Values from experiment

As measured, Cr2As (P4/nmm, Cu2Sb type) is found to have a unit cell of a = 3.61 Å, c = 6.33 Å.

As measured, Ca5Mg4(VO4)6 (Ia-3d, powder, garnet, doped with 0.5% Ta on V site) is found to have a unit cell of a = 12.42 Å.

As measured, Pb3Bi2S6 (xilingolite, monoclinic, natural mineral) is found to have a unit cell of a = 13.65 Å.

La1.4Sr0.6NiO4 (I4/mmm, powder, K2NiF4 type) was studied experimentally, and its unit cell equals a = 3.8 Å, c = 12.7 Å.

As measured, PdAs2 (Pa-3, pyrite) is found to have a unit cell of a = 5.98 Å.

As measured, NiS2 (Pa-3, pyrite type) is found to have a unit cell of a = 5.67 Å.

ErCr4Al8 (I4/mmm, CeMn4Al8 type) was studied experimentally, and its unit cell equals a = 8.9 Å, c = 5.12 Å.

As measured, TiTe (NiAs-type superlattice, superlattice cell) is found to have a unit cell of c = 12.63 Å.

As measured, Sr1.6La1.4Mn2O7 (I4/mmm, Ruddlesden-Popper n=2) is found to have a unit cell of a = 3.87 Å, c = 20.27 Å.

Ru2Si3 (orthorhombic, Ru2Si3 type) was studied experimentally, and its unit cell equals a = 5.53 Å, b = 11.06 Å, c = 8.95 Å.

As measured, C60 (fcc) is found to have a unit cell of a = 14.15 Å.

As measured, C (2H graphite) is found to have a unit cell of a = 2.46 Å, c = 6.71 Å.

As measured, LuB4 (tetragonal MB4 type, 298 K) is found to have a unit cell of a = 7.04 Å, c = 3.97 Å.

W0.66Os0.34 (P42/mnm, sigma, composition approximately 65-67 at.% W) was studied experimentally, and its unit cell equals a = 9.69 Å, c = 5.01 Å.

CsMnF4(H2O)2 (described in C2, 298 K) was studied experimentally, and its unit cell equals a = 11.89 Å, b = 6.59 Å, c = 10.56 Å.

As measured, AlCl3 (AlCl3 type) is found to have a unit cell of c = 6.18 Å.

Li0.5Al2.5S4 (spinel, low-temperature form) was studied experimentally, and its unit cell equals a = 10 Å.

As measured, AgI (cF8) is found to have a unit cell of a = 6.47 Å.

As measured, V2O5 (orthorhombic, 298 K) is found to have a unit cell of a = 11.52 Å, b = 4.37 Å, c = 3.56 Å.

As measured, AgYb (Pm-3m, high-temperature form, CsCl type) is found to have a unit cell of a = 3.68 Å.

As measured, YRu2Ge2 (CeAl2Ga2 type) is found to have a unit cell of a = 4.22 Å, c = 9.84 Å.

BaTiO3 (orthorhombic, 263 K) was studied experimentally, and its unit cell equals a = 3.99 Å, b = 5.67 Å, c = 5.68 Å.

CaSn(OH)6 (R-3, burtite) was studied experimentally, and its unit cell equals a = 11.49 Å, c = 14.08 Å.

As measured, CuAl6(PO4)4(OH)8(H2O)4 (turquoise) is found to have a unit cell of a = 7.48 Å, b = 9.95 Å, c = 7.68 Å.